Reported measurements

As measured, Fe2SiO4 (Pnma, fayalite, M1 site, canted, for Fe, 50 K) is found to have an ordered moment of 1.67 μB.

Nd (hexagonal, Nd2 site, sinusoidal structure, for Nd) was studied experimentally, and its ordered moment equals 1.8 μB.

As measured, CuBrLaNb2O7 (for Cu) is found to have an ordered moment of 0.6 μB.

Fe2SiO4 (Pnma, olivine, Fe II site, for Fe) was studied experimentally, and its ordered moment equals 3.9 μB.

NpC0.93 (Fm-3m, powder, NaCl type, ferromagnetic phase, before moment drop at 220 K, for Np) was studied experimentally, and its ordered moment equals 1.6 μB.

As measured, Y2Fe14B (Fe6 site (16k2), for Fe, 4.2 K) is found to have an ordered moment of 2.25 μB.

As measured, Nd3Co13B2 (6i site, for Co, 295 K) is found to have an ordered moment of 0.89 μB.

UPt3 (hexagonal, very weak moment, in basal plane, for U) was studied experimentally, and its ordered moment equals 0.02 μB.

FeTe (approximate, slightly off-stoichiometric, for Fe) was studied experimentally, and its ordered moment equals 2 μB.

As measured, La2CuO4 (powder, orthorhombic, heat-treated 950 C, TN 220 K, for Cu) is found to have an ordered moment of 0.4 μB.

As measured, Fe0.606Mn0.139Al0.255 (disordered, disordered alloy, for Mn) is found to have an ordered moment of 0.7 μB.

As measured, DyBa2Cu3O6.1 (powder, for Dy, along c, 0.01 K) is found to have an ordered moment of 5.4 μB.

As measured, Pr2Fe14B (P42/mnm, 16k2 site, for Fe, 77 K) is found to have an ordered moment of 2.5 μB.

BaMnF4 (for Mn) was studied experimentally, and its ordered moment equals 4.8 μB.

UAs (NaCl type, type IA phase, below 63 K, for U) was studied experimentally, and its ordered moment equals 2.2 μB.

As measured, Ni2MnGa (tetragonal martensite, extrapolated to 0 K, for Mn) is found to have an ordered moment of 2.83 μB.

As measured, Co2MnSn (Fm-3m, L2_1, for Mn) is found to have an ordered moment of 3.6 μB.

MnO (NaCl type, rhombohedrally distorted, for Mn) was studied experimentally, and its ordered moment equals 4.7 μB.

As measured, CeIn3 (cubic, for Ce) is found to have an ordered moment of 0.5 μB.

As measured, Mn1.9Cr0.1Sb (Mn(II) site, antiferromagnetic state, for Mn, 298 K) is found to have an ordered moment of 2.5 μB.

As measured, Tm2Fe3Si5 (P4/mnc, Sc2Fe3Si5 type, for Tm) is found to have an ordered moment of 6.5 μB.

Ca3CoRhO6 (ordered trigonal prismatic Co site, for Co, along c) was studied experimentally, and its ordered moment equals 3.7 μB.

As measured, MnTiO3 (R-3, trigonal, for Mn, 4.2 K) is found to have an ordered moment of 4.55 μB.

As measured, Ba2FeMoO6 (I4/mmm, tetragonal double perovskite, at room temperature, not the low-temperature moment, for Fe, 290 K) is found to have an ordered moment of 0.38 μB.